Cu0.5Ni1.25Sn1.25S4 by measurement -> unit cell a = 10.31 Å